[experimental] SiC (F-43m, 3C, 4.2 K): band gap = 2.39 eV
[experimental] BaTiO3 (film): band gap = 3.75 eV
[experimental] GaN (298 K): band gap = 3.3 eV
[experimental] Cd3P2 (tetragonal, approximate value): band gap = 0.5 eV
[experimental] In0.78Ga0.22As (film): band gap = 0.5 eV
[experimental] GaAs (direct, at low temperature): band gap = 1.52 eV
[experimental] PbS (Fm-3m, rock salt, direct, at zone edge along <111>, 77 K): band gap = 0.31 eV
[experimental] CdS (film, chemical-bath-deposited buffer layer, chemical bath deposition): band gap = 2.4 eV
[experimental] GaSb (direct): band gap = 0.71 eV
[experimental] GaP (indirect, valence band top to X): band gap = 2.35 eV
[experimental] Ga0.9In0.1As: band gap = 1.29 eV
[experimental] Y3In2Ga3O12 (powder, Cr3+-doped phosphor host): band gap = 4.96 eV